Measured properties

Task: give the experimental result for Fe0.65Co0.35 (298 K).
Answer: saturation magnetisation 2.46 T

Task: give the experimental result for Fe74Al4Ga2P12B4Si4 (amorphous).
Answer: saturation magnetisation 1.14 T

Task: give the experimental result for La0.7Sr0.3MnO3 (298 K).
Answer: saturation magnetisation 0.46 T

Task: give the experimental result for Co.
Answer: saturation magnetisation 1.822 T

Q: What saturation magnetisation has been measured for Li0.42Zn0.27Ti0.11Mn0.1Fe2.1O4 (ceramic, spinel, saturation induction Bs, sintered 880 C with 0.5 wt% Bi2O3 aid)?
A: 0.3395 T.

Task: give the experimental result for Y2.7Sm0.3Fe3.8Ga1.2O12 (film).
Answer: saturation magnetisation 0.0128 T

Q: What saturation magnetisation has been measured for Co0.8Cr0.2 (P63/mmc, film, hcp, typical, sputtered perpendicular recording film)?
A: 0.503 T.

Q: What saturation magnetisation has been measured for Fe (99.95% purified iron)?
A: 2.15 T.

Q: What saturation magnetisation has been measured for Co0.933Zr0.067 (amorphous, film, sputtered, 10 wt% Zr)?
A: 1.4 T.

Q: What saturation magnetisation has been measured for EuS (0 K)?
A: 1.488 T.

Q: What saturation magnetisation has been measured for SrFe12O19 (intrinsic value)?
A: 0.478 T.

Task: give the experimental result for Mg0.95Fe2.05O4 (polycrystal, spinel, 77 K).
Answer: saturation magnetisation 0.23 T

Q: What saturation magnetisation has been measured for MnFe2O4 (spinel)?
A: 0.513 T.

Q: What saturation magnetisation has been measured for Tm (along c, 4.2 K)?
A: 2.79 T.

Q: What saturation magnetisation has been measured for Fe0.562Ni0.438 (45 Permalloy, 45 wt% Ni)?
A: 1.6 T.

Task: give the experimental result for Ni50.3Mn28.5Ga21.2 (14M martensite).
Answer: saturation magnetisation 0.577 T